Values from experiment

[lab-measured] U (γ, 1175 to 1400 K): linear thermal expansion coefficient = 20 10⁻⁶/K
[lab-measured] LiGd(MoO4)2 (I41/a, scheelite, along c, 473 to 873 K): linear thermal expansion coefficient = 11 10⁻⁶/K
[lab-measured] SiO2 (amorphous, fused silica, listed at 300 °C, possibly mean from 0 °C, 573 K): linear thermal expansion coefficient = 0.63 10⁻⁶/K
[lab-measured] SrWO4 (I41/a, powder, scheelite, in the basal plane, 303 K): linear thermal expansion coefficient = 5.9 10⁻⁶/K
[lab-measured] NaClO3 (490 K): linear thermal expansion coefficient = 59 10⁻⁶/K
[lab-measured] BeO (axis average (2a+c)/3, 301 to 747 K): linear thermal expansion coefficient = 7.4 10⁻⁶/K
[lab-measured] Fe (Fm-3m, austenite (fcc), approximate): linear thermal expansion coefficient = 21 10⁻⁶/K
[lab-measured] Al2O3 (ceramic, corundum, 298 K): linear thermal expansion coefficient = 6 10⁻⁶/K
[lab-measured] Mn3Zn0.5Ge0.5N (antiferromagnetic phase, 350 to 530 K): linear thermal expansion coefficient = 3.1 10⁻⁶/K
[lab-measured] ZnO (293 to 1273 K): linear thermal expansion coefficient = 6.7 10⁻⁶/K
[lab-measured] AlSb (polycrystal, provisional evaluated values, 200 K): linear thermal expansion coefficient = 3.3 10⁻⁶/K
[lab-measured] LiSrAlF6 (P-31c, Cr3+-doped laser crystal, along c, 298 K): linear thermal expansion coefficient = -9 10⁻⁶/K
[lab-measured] TlBr0.42I0.58 (CsCl type): linear thermal expansion coefficient = 60 10⁻⁶/K
[lab-measured] Ga (pseudotetragonal, 293 K): linear thermal expansion coefficient = 18 10⁻⁶/K
[lab-measured] Si3N4 (ceramic, commercial substrate, likely contains sintering aids, 313 to 1073 K): linear thermal expansion coefficient = 3.1 10⁻⁶/K
[lab-measured] NiTe (200 K): linear thermal expansion coefficient = 24 10⁻⁶/K
[lab-measured] Gd3Sc2Ga3O12 (garnet, Nd-doped laser crystal): linear thermal expansion coefficient = 7.5 10⁻⁶/K
[lab-measured] SnO2: linear thermal expansion coefficient = 3.5 10⁻⁶/K
[lab-measured] La (in the basal plane, 293 K): linear thermal expansion coefficient = 1 10⁻⁶/K
[lab-measured] SiO2 (polycrystal, quartz, 293 to 873 K): linear thermal expansion coefficient = 24 10⁻⁶/K
[lab-measured] UO2 (298 K): linear thermal expansion coefficient = 9.8 10⁻⁶/K
[lab-measured] Pb: linear thermal expansion coefficient = 27 10⁻⁶/K
[lab-measured] GaSb (300 K): linear thermal expansion coefficient = 6.3 10⁻⁶/K
[lab-measured] Ba8Ag5Ge41 (clathrate type I, 150 to 300 K): linear thermal expansion coefficient = 12 10⁻⁶/K
[lab-measured] Si3N4 (ceramic, hot isostatically pressed): linear thermal expansion coefficient = 3.2 10⁻⁶/K
[lab-measured] (Mo0.2Nb0.8)5Si3 (I4/mcm, powder, W5Si3 type, along c, 293 to 673 K): linear thermal expansion coefficient = 9.3 10⁻⁶/K
[lab-measured] Fe (Fm-3m, austenite, austenite phase of carbon steel, 0% C row): linear thermal expansion coefficient = 23 10⁻⁶/K
[lab-measured] KGd(WO4)2 (C2/c, along m (optical indicatrix axis)): linear thermal expansion coefficient = 11 10⁻⁶/K
[lab-measured] Mg2SiO4 (wadsleyite (β), along c, 300 K): linear thermal expansion coefficient = 9.3 10⁻⁶/K
[lab-measured] Nb (673 K): linear thermal expansion coefficient = 7.8 10⁻⁶/K
[lab-measured] BN (cubic, 75 K): linear thermal expansion coefficient = 0.1 10⁻⁶/K
[lab-measured] RuO2 (P42/mnm, rutile, in the basal plane, 923 K): linear thermal expansion coefficient = 14 10⁻⁶/K